[experimental] K2VF6 (average over temperature range, for V, 90 to 295 K): effective paramagnetic moment = 1.99 μB